Measured properties

Task: give the experimental result for BaRu4As12 (Im-3, filled skutterudite).
Answer: unit cell a = 8.556 Å

Task: give the experimental result for Al3Ni (orthorhombic).
Answer: unit cell a = 6.598 Å, b = 7.351 Å, c = 4.802 Å